CaIn2S4 (film, cubic, direct-gap Tauc plot, hydrothermal film of nanosheets about 20 nm thick, Tauc plot) | lab-measured | optical gap 2.17 eV